Laboratory data

compound, source, density [g/cm³]
"Bi (A7, 293 K)", measured, 9.8
Na2CO3(H2O)10 (monoclinic), measured, 1.5
"B (amorphous, 298 to 300 K)", measured, 2.3
AsI3 (298 K), measured, 4.7